Values from experiment

Experiment gives CsHg2I5 a melting point of 233 °C.

Experiments find that RbPbPSe4 has a melting point of 597 °C.